Experimental results

- ZnSe (light holes, 4.2 K): hole mass (experimental) 0.14 m_e
- InP (band-edge mass along [111], p-type, light holes): hole mass (experimental) 0.12 m_e